Experiments find that Bi(BO2)3 (at 589 nm, least principal value) has a refractive index of 1.7806. Experiment gives PbS2O6(H2O)4 (at 486 nm, along c) a refractive index of 1.6666. Experiments find that NaBeSi3O7(OH) (at 535 nm, eudidymite, greatest principal value) has a refractive index of 1.5534. Experiments find that FeSi2 (at 1000 nm, approximate, 298 K) has a refractive index of 5.5. Experiment gives Na8K2(SO4)5 (at 589 nm, in the basal plane) a refractive index of 1.485. Experiments find that CaCO3 (at 589 nm, aragonite, middle principal value) has a refractive index of 1.69. Experiment gives Na2Ca(CO3)2 (at 589 nm, nyerereite, natural, K-bearing, middle principal value) a refractive index of 1.5333. Experiments find that Na2Ca2Si2O7 (at 589 nm, mean index, biaxial) has a refractive index of 1.665. Experiment gives BiFeO3 (film, at 600 nm, perovskite, polycrystalline film with some voids, maximum of graded layer, 298 K) a refractive index of 3.22. Experiment gives KSm(SO4)2(H2O) (P21/c, at 488 nm, greatest principal value, 298 K) a refractive index of 1.604. Experiment gives InP (at 700 nm) a refractive index of 3.41. Experiments find that KF (at 200 nm, cubic, 298 K) has a refractive index of 1.426.